{"formula": "HoRh4B4 (polycrystal)", "source": "lab-measured", "longitudinal speed of sound [km/s]": 5.4}
{"formula": "Ni (along [111], 293 K)", "source": "lab-measured", "longitudinal speed of sound [km/s]": 6.2}
{"formula": "InAs (F-43m, 2.4e+17 carriers per cm³, zincblende, along [110], 300 K)", "source": "lab-measured", "longitudinal speed of sound [km/s]": 4.3}
{"formula": "KCl (sylvite, isotropic polycrystalline average)", "source": "lab-measured", "longitudinal speed of sound [km/s]": 3.9}